{"formula": "Al2O3 (film, at 800 nm, γ)", "source": "lab-measured", "refractive index": 1.623}
{"formula": "MgSiO3 (P21/c, at 589 nm, low-clinoenstatite, middle principal value)", "source": "lab-measured", "refractive index": 1.653}
{"formula": "SiO2 (amorphous, at 2200 nm)", "source": "lab-measured", "refractive index": 1.43}
{"formula": "K2Cr2O7 (at 589 nm, lopezite, least principal value)", "source": "lab-measured", "refractive index": 1.714}
{"formula": "Li4SiO4 (at 589 nm, orthorhombic, single value)", "source": "lab-measured", "refractive index": 1.6}
{"formula": "KZr2(PO4)3 (R-3c, at 589 nm, kosnarite, in the basal plane)", "source": "lab-measured", "refractive index": 1.656}
{"formula": "NH4H2PO4 (at 540 nm, in the basal plane, 298 K)", "source": "lab-measured", "refractive index": 1.53}
{"formula": "(NH4)2MnF5 (at 486 nm, least principal value)", "source": "lab-measured", "refractive index": 1.459}
{"formula": "CaBa(CO3)2 (at 589 nm, in the basal plane)", "source": "lab-measured", "refractive index": 1.673}
{"formula": "TlCl (at 589 nm, 298 K)", "source": "lab-measured", "refractive index": 2.247}
{"formula": "InSb (F-43m, zincblende, at photon energy near the band gap)", "source": "lab-measured", "refractive index": 4}
{"formula": "Na2Ni(SO4)2(H2O)4 (at 589 nm, greatest principal value)", "source": "lab-measured", "refractive index": 1.525}
{"formula": "ZnS (at 589 nm, sphalerite)", "source": "lab-measured", "refractive index": 2.36}
{"formula": "Si (at 8000 nm)", "source": "lab-measured", "refractive index": 3.42}
{"formula": "CdSe (wavelength 1-8 um)", "source": "lab-measured", "refractive index": 2.45}
{"formula": "Si3N4 (amorphous, film, rounded value)", "source": "lab-measured", "refractive index": 2}
{"formula": "Na0.8Ca0.2Al1.2Si2.8O8 (at 589 nm, oligoclase, least principal value)", "source": "lab-measured", "refractive index": 1.539}
{"formula": "K (film, at 546.1 nm, evaporated)", "source": "lab-measured", "refractive index": 0.05}
{"formula": "MnCO3 (R-3c, at 589 nm, rhodochrosite, along c)", "source": "lab-measured", "refractive index": 1.597}
{"formula": "SiC (P63mc, at 616 nm, 6H, in the basal plane)", "source": "lab-measured", "refractive index": 2.6411}
{"formula": "Sn (at 486 nm)", "source": "lab-measured", "refractive index": 0.97}
{"formula": "Lu2O3 (at 589 nm, B)", "source": "lab-measured", "refractive index": 1.99}
{"formula": "(NH4)2Mn(SO4)2(H2O)6 (at 670.8 nm, middle principal value, 298 K)", "source": "lab-measured", "refractive index": 1.481}
{"formula": "(NH4)2S2O8 (at 589 nm, middle principal value)", "source": "lab-measured", "refractive index": 1.502}